According to lab measurements, Ge (n-type, 1 ohm cm, 293 K) has an electron mobility of 3900 cm²/(V s). According to lab measurements, GaAs (2e+16 carriers per cm³, n-type, bulk, 145 K) has an electron mobility of 6100 cm²/(V s). In the laboratory, ZnO (film, 7.2e+19 carriers per cm³, undoped, PLD at 20 Pa O2, as-deposited) shows an electron mobility of 26 cm²/(V s). According to lab measurements, CdSnAs2 (polycrystal, 2.7e+18 carriers per cm³, Hall, 300 K) has an electron mobility of 5600 cm²/(V s). According to lab measurements, Si (intrinsic, lattice mobility, drift, 300 K) has an electron mobility of 1350 cm²/(V s). According to lab measurements, Y0.25Sb1.75Te3 (film, 5e+17 carriers per cm³, n-type, sputtered film, Hall) has an electron mobility of 9.7 cm²/(V s). In the laboratory, SiC (P63mc, 4H, in the basal plane, 298 K) shows an electron mobility of 1020 cm²/(V s). According to lab measurements, Si has an electron mobility of 1250 cm²/(V s). In the laboratory, C (diamond) shows an electron mobility of 1890 cm²/(V s). According to lab measurements, ZnO (highest value obtained, drift, 300 K) has an electron mobility of 200 cm²/(V s). According to lab measurements, CuInSe2 (film, 3.1e+14 carriers per cm³, n-type, close-spaced vapor transport layer) has an electron mobility of 18 cm²/(V s). According to lab measurements, Al (drift) has an electron mobility of 10 cm²/(V s).